Task: give the experimental result for UHg3 (P63/mmc, A3).
Answer: unit cell a = 3.33 Å, c = 4.89 Å

Q: What unit cell has been measured for CsHg(SCN)3 (monoclinic)?
A: a = 9.543 Å, b = 10.899 Å, c = 19.965 Å.

Task: give the experimental result for NaAlSi2O6 (jadeite).
Answer: unit cell a = 9.5 Å, b = 8.61 Å, c = 5.24 Å

Task: give the experimental result for NH4PaF6 (orthorhombic).
Answer: unit cell a = 5.84 Å, b = 11.9 Å, c = 8.03 Å

Q: What unit cell has been measured for Ti4C2S2 (Ti4C2S2 type, hexagonal, 298 K)?
A: a = 3.209 Å, c = 11.21 Å.

Q: What unit cell has been measured for Li5PuO6 (hexagonal)?
A: a = 5.19 Å, c = 14.48 Å.

Q: What unit cell has been measured for Hg0.5Fe1.5SnS4 (cubic)?
A: a = 10.56 Å.

Q: What unit cell has been measured for V5B6 (orthorhombic, Ammm)?
A: a = 3.058 Å, b = 21.25 Å, c = 2.974 Å.

Task: give the experimental result for BiFeO3 (R3c, powder, rhombohedral perovskite, calcined at 800 C, multiphase sample).
Answer: unit cell a = 5.581 Å, c = 13.876 Å

Task: give the experimental result for Sn2SI2 (α, monoclinic).
Answer: unit cell a = 14.305 Å, b = 17.281 Å, c = 4.435 Å

Q: What unit cell has been measured for Ir (Fm-3m, fcc)?
A: a = 3.82 Å.

Q: What unit cell has been measured for NH4Tb(SO4)2(H2O)4?
A: a = 6.524 Å, b = 18.832 Å, c = 8.684 Å.

Task: give the experimental result for Na3ZrF7 (tetragonal).
Answer: unit cell a = 5.31 Å, c = 10.5 Å

Task: give the experimental result for Sc (hexagonal).
Answer: unit cell a = 3.31 Å

Q: What unit cell has been measured for Sr14Pb5Ge11Se44 (hexagonal)?
A: a = 20.012 Å, c = 12.055 Å.

Q: What unit cell has been measured for Pu (Im-3m, ε, bcc)?
A: a = 3.635 Å.

Task: give the experimental result for Sr2FeMoO6 (I4/m, polycrystal, tetragonal double perovskite).
Answer: unit cell a = 5.57 Å, c = 7.898 Å

Task: give the experimental result for Zr2Pd (I4/mmm, MoSi2 type).
Answer: unit cell a = 3.306 Å, c = 10.894 Å

Task: give the experimental result for HVO2 (montroseite).
Answer: unit cell a = 4.54 Å, b = 9.97 Å, c = 3.03 Å

Task: give the experimental result for Bi2WO6 (Aurivillius n=1).
Answer: unit cell a = 5.456 Å, b = 5.436 Å, c = 16.43 Å

Q: What unit cell has been measured for Ba0.6Sr0.4TiO3 (powder, cubic)?
A: a = 3.962 Å.

Task: give the experimental result for Al (Fm-3m, cubic).
Answer: unit cell a = 4.049 Å

Q: What unit cell has been measured for Pr2Fe14B (tetragonal)?
A: a = 8.797 Å, c = 12.227 Å.

Q: What unit cell has been measured for Sr(Fe0.5Os0.5)O3 (Fm-3m, (NH4)3FeF6 type)?
A: a = 7.85 Å.

Task: give the experimental result for AlTi (P4/mmm, CuAu I type (L1_0)).
Answer: unit cell a = 3.976 Å, c = 4.049 Å

Q: What unit cell has been measured for BaCO3 (aragonite)?
A: a = 6.43 Å, b = 8.904 Å, c = 5.314 Å.

Task: give the experimental result for CuClSe2 (monoclinic).
Answer: unit cell a = 7.735 Å, b = 4.665 Å, c = 30.89 Å

Task: give the experimental result for Sn ((Sn) phase in as-cast Ni-P-Sn sample).
Answer: unit cell a = 5.83 Å, c = 3.181 Å

Task: give the experimental result for FeO2H (α).
Answer: unit cell a = 4.609 Å, b = 10.03 Å, c = 3.046 Å

Q: What unit cell has been measured for CaRuO3 (orthorhombic perovskite)?
A: a = 5.53 Å, b = 5.36 Å, c = 7.67 Å.

Task: give the experimental result for USnRu (P-62m, Fe2P type).
Answer: unit cell a = 7.369 Å, c = 3.961 Å

Task: give the experimental result for La1.85Sr0.15CuO4 (I4/mmm, K2NiF4 type, 298 K).
Answer: unit cell a = 3.787 Å, c = 13.225 Å